[measured] YC2: Vickers hardness = 700 kgf/mm²
[measured] ZrO2 (ceramic, structural zirconia ceramic): Vickers hardness = 1100 kgf/mm²
[measured] Cr2O3: Vickers hardness = 2940 kgf/mm²
[measured] TiN (cubic, inclusion in steel): Vickers hardness = 2000 kgf/mm²
[measured] MgO (microhardness): Vickers hardness = 680 kgf/mm²
[measured] FeZn7 (δ1, HV0.05, top of δ1 layer in hot-dip galvanized coating): Vickers hardness = 263 kgf/mm²
[measured] Pb (film, electrodeposited coating, typical value): Vickers hardness = 5 kgf/mm²
[measured] Th (polycrystal, wrought and annealed, ~99.95% pure): Vickers hardness = 38 kgf/mm²
[measured] ZrC (film, fcc): Vickers hardness = 2600 kgf/mm²
[measured] TaC (Fm-3m, halite): Vickers hardness = 1790 kgf/mm²
[measured] VC (HV1, average value): Vickers hardness = 2800 kgf/mm²
[measured] Ir (1273 K): Vickers hardness = 97 kgf/mm²